| Material | E_g (eV) |
|---|---|
| copper tantalum selenide | 2.35 |
| sodium tantalum oxide (NaTaO3) | 4.0 |